Measured properties

As measured, Mg2Si2O6 (clinoenstatite, natural, from enstatite achondrite) is found to have a unit cell of a = 9.62 Å, b = 8.82 Å, c = 5.19 Å. Pb5SO8 (monoclinic) was studied experimentally, and its unit cell equals c = 11.5 Å. As measured, YRu3B2 (P6/mmm, hexagonal CeCo3B2 type) is found to have a unit cell of c = 3.03 Å. GdB6 (cubic) was studied experimentally, and its unit cell equals a = 4.11 Å. EuOBr was studied experimentally, and its unit cell equals a = 3.91 Å, c = 7.97 Å. BiSr0.88Ca0.91Cu1.4O4.2 (ceramic, Bi-2223, triple CuO2 layer, phase in multiphase sintered specimen, EPMA composition) was studied experimentally, and its unit cell equals c = 37 Å. Ba4Nd7(Si12N23O)(BN3) was studied experimentally, and its unit cell equals a = 12.23 Å, c = 5.45 Å. KCaAl3Si3O12(H2O)5 (willhendersonite, triclinic cell, Mayen sample) was studied experimentally, and its unit cell equals b = 9.22 Å.